When CuF2(H2O)2 is measured, the Curie-Weiss temperature is -37 K.

Researchers measured Ni2MnSb (Fm-3m, L2_1) and found that its Curie-Weiss temperature is 408 K.

Researchers measured UAs and found that its Curie-Weiss temperature is 32 K.

Researchers measured FeSO4 (anhydrous, Curie-Weiss fit to susceptibility) and found that its Curie-Weiss temperature is -31 K.

Researchers measured EuZn5 (P6/mmm, CaCu5 type) and found that its Curie-Weiss temperature is -18 K.

Researchers measured Sm2Ir2O7 (polycrystal, pyrochlore, Sm sublattice, Curie-Weiss plus constant fit below 20 K) and found that its Curie-Weiss temperature is -0.6 K.

Researchers measured NiF2 (P42/mnm, tetragonal) and found that its Curie-Weiss temperature is -100 K.

Researchers measured (Mo0.72Rh0.28)0.99Fe0.01 (hcp, 1% Fe dissolved in the alloy, Curie-Weiss fit after subtracting host susceptibility) and found that its Curie-Weiss temperature is -4 K.

When Fe0.3965Co0.6035Cl2 (along c) is measured, the Curie-Weiss temperature is 9.64 K.

When K2AgF4 (β, Na2CuF4 type) is measured, the Curie-Weiss temperature is 1 K.

When MnGa4 (483 to 678 K) is measured, the Curie-Weiss temperature is 453 K.

When Tb is measured, the Curie-Weiss temperature is 236 K.

When Pr (α, polycrystalline or average) is measured, the Curie-Weiss temperature is 0 K.

When Rh0.8Co1.2MnSn (Fm-3m, L2_1 Heusler) is measured, the Curie-Weiss temperature is 738 K.

Researchers measured LuMn6Ge6 and found that its Curie-Weiss temperature is 485 K.

When Tb2Co3Si5 is measured, the Curie-Weiss temperature is 8.8 K.